Measured properties

[measured] NiAs (P63/mmc, NiAs type, X-ray density): density = 7.8 g/cm³
[measured] Ca2Al2Si3O10(OH)2 (Pma2, prehnite): density = 2.9 g/cm³
[measured] Nd: density = 7 g/cm³
[measured] Mg9Si4O18H2 (P21/c, clinohumite): density = 3.1 g/cm³
[measured] ZrB12 (cubic, theoretical density): density = 3.6 g/cm³
[measured] Hg2(NO3)2(H2O)2 (P21/c): density = 4.8 g/cm³
[measured] BaTiO3 (P4mm, tetragonal): density = 6 g/cm³
[measured] ZnO (zincite): density = 5.6 g/cm³
[measured] CaMgSi2O6 (C2/c, diopside, natural gem, some Fe replaces Mg, approximate): density = 3.3 g/cm³
[measured] Na6W7O24(H2O)16 (287 K): density = 4 g/cm³
[measured] UO2(OH)2 (powder, ε, monoclinic, X-ray density): density = 5.6 g/cm³
[measured] Mn2N: density = 6.6 g/cm³
[measured] MnFeO3 (bixbyite): density = 4.9 g/cm³
[measured] As: density = 5.7 g/cm³
[measured] C (graphite, fibre): density = 2.2 g/cm³
[measured] Fe2ZnO4: density = 5.3 g/cm³
[measured] NaNd(SO4)2 (P-1): density = 3.9 g/cm³
[measured] MgO: density = 3.6 g/cm³
[measured] CeS2: density = 5.1 g/cm³
[measured] Ge7SnSb2Te7Se4 (crystalline state): density = 5.9 g/cm³
[measured] AlNbTiV (bcc): density = 5.5 g/cm³
[measured] U (Im-3m, γ (bcc), 1048 to 1405 K): density = 18 g/cm³
[measured] Ca5(PO4)3F (P63/m, fluorapatite, specific gravity): density = 3.2 g/cm³
[measured] CaCO3 (aragonite): density = 2.9 g/cm³